Measured properties

Si (rounded to two digits, light holes, 298 K) was studied experimentally, and its hole mass equals 0.16 m_e. As measured, GaN (hexagonal (C6v), A band, heavy holes) is found to have a hole mass of 1.3 m_e. As measured, Cu2O (polaron mass, lighter of two hole masses, at 5 K or lower, 5 K) is found to have a hole mass of 0.58 m_e. As measured, Si (average effective mass, p-type, derived using acoustic-scattering absorption theory, 300 K) is found to have a hole mass of 0.38 m_e. As measured, Ge (light holes) is found to have a hole mass of 0.0438 m_e. As measured, InAs (zincblende, heavy holes, 300 K) is found to have a hole mass of 0.41 m_e. Ge (averaged effective mass) was studied experimentally, and its hole mass equals 0.39 m_e. As measured, GaAs (heavy holes) is found to have a hole mass of 0.38 m_e. As measured, InSb (F-43m, zincblende, p-type, light holes, 77 K) is found to have a hole mass of 0.0158 m_e. As measured, GaAs (4.6e+19 carriers per cm³, heavily doped p-type, 300 K) is found to have a hole mass of 0.28 m_e. CdIn2S4 was studied experimentally, and its hole mass equals 0.3 m_e. Ge (Fd-3m, diamond, density-of-states, 300 K) was studied experimentally, and its hole mass equals 0.34 m_e.